Experiments find that B14Si (β-boron type, hexagonal axes) has a unit cell of a = 11.13 Å, c = 23.83 Å. Experiments find that LuFeMnO4 (R-3m, (1,1)-type) has a unit cell of c = 25.65 Å. Experiments find that Zr (hcp, 298 K) has a unit cell of a = 3.231 Å, c = 5.148 Å. Experiment gives Fe3Zn10 (Im-3m, gamma-brass type) a unit cell of a = 8.992 Å. Experiment gives Cs2CrO4 a unit cell of a = 6.302 Å, b = 11.19 Å, c = 8.36 Å. Experiments find that Rb2CuBr3 has a unit cell of a = 13.33 Å, b = 4.46 Å. Experiment gives Ag2MoO4 (cubic) a unit cell of a = 9.279 Å. Experiment gives PbZr0.52Ti0.48O3 (P4mm, tetragonal perovskite, 325 K) a unit cell of a = 4.046 Å, c = 4.139 Å.